Ag3SbS3 (R3c, at 671 nm, pyrargyrite, in the basal plane) | experimental | refractive index 3.084
Zn2SiO4 (at 589 nm, willemite, least principal value) | experimental | refractive index 1.69
AlSb (at 5000 nm, cubic) | experimental | refractive index 3.2
InAs (at 4000 nm) | experimental | refractive index 3.45